Experimental results

## Ge (298 K)
Experimental results
thermal conductivity: 0.606 W/(cm K)

## Al2O3 (ceramic, α, 99.5% pure, 98% dense, 100 K)
Experimental results
thermal conductivity: 1.33 W/(cm K)

## Al2O3 (R-3c, corundum, along c, 382.4 K)
Experimental results
thermal conductivity: 0.259 W/(cm K)

## Cu (polycrystal, annealed, oxygen-free high-conductivity copper)
Experimental results
thermal conductivity: 3.91 W/(cm K)

## GaAs (F-43m, zincblende, 300 K)
Experimental results
thermal conductivity: 0.455 W/(cm K)

## Gd (along b, 298 K)
Experimental results
thermal conductivity: 0.1 W/(cm K)

## Mg2Sn (298 K)
Experimental results
thermal conductivity: 0.07 W/(cm K)

## Fe (purity at least 99.9%, 300 K)
Experimental results
thermal conductivity: 0.803 W/(cm K)

## Al2O3 (alumina substrate material)
Experimental results
thermal conductivity: 0.25 W/(cm K)

## Ti (4.2 K)
Experimental results
thermal conductivity: 0.048 W/(cm K)

## Fe (purity at least 99.9%, 70 K)
Experimental results
thermal conductivity: 2.04 W/(cm K)

## Y3Al5O12 (Nd-doped, 1.4e20 Nd per cm3, 76 K)
Experimental results
thermal conductivity: 0.794 W/(cm K)

## Cs (provisional value, 273.2 K)
Experimental results
thermal conductivity: 0.361 W/(cm K)

## GaN (high-quality single crystal, 298 K)
Experimental results
thermal conductivity: 2.1 W/(cm K)

## SiC (P63mc, 4H)
Experimental results
thermal conductivity: 4.5 W/(cm K)

## WC
Experimental results
thermal conductivity: 0.9 W/(cm K)

## Fe3O4 (magnetite, annealed at 1500 K in CO/CO2, vacancy concentration 2e17 cm-3, 79.85 K)
Experimental results
thermal conductivity: 0.278 W/(cm K)

## Si (90 K)
Experimental results
thermal conductivity: 10 W/(cm K)

## Sn (purity at least 99.9%, 5 K)
Experimental results
thermal conductivity: 117 W/(cm K)

## WC (P-6m2, WC-type (Bh))
Experimental results
thermal conductivity: 1.2 W/(cm K)

## Pb (373 K)
Experimental results
thermal conductivity: 0.35 W/(cm K)

## KBr (84.6 K)
Experimental results
thermal conductivity: 0.122 W/(cm K)

## W (273 K)
Experimental results
thermal conductivity: 1.61 W/(cm K)

## InAs (electrical conductivity 3000 S/cm, 298 K)
Experimental results
thermal conductivity: 0.315 W/(cm K)